Values from experiment

| composition | Néel temperature [K], lab-measured |
|---|---|
| Fe0.787Cd0.213Cl2 | 13 |
| NiCl2(H2O)6 | 5.3 |
| MnO (Fm-3m, first-order transition) | 125 |
| CeIr3Si2 (Imma, ErRh3Si2 type, upper of two successive magnetic transitions) | 4.1 |
| V2O3 (coincides with semiconductor-metal transition) | 150 |
| GdIH0.86 (approximate) | 50 |
| KNiF3 (cubic) | 246 |
| Fe0.91Co0.09S | 620 |
| DyBa2Cu3O6.4 (Dy moment ordering, non-superconducting sample, approximate value and oxygen content) | 0.9 |
| Ba0.84K0.16Fe2As2 | 102 |
| EuSe | 4.5 |
| (Mn0.73Ga0.27)2O3 (cubic, upper magnetic transition TN1) | 16 |
| CeAl | 9.5 |
| Cr0.909Fe0.122Sb | 625 |
| MnTe0.65Se0.35 (P63/mmc, NiAs type) | 280 |
| Ce(Os0.97Re0.03)2Al10 | 21 |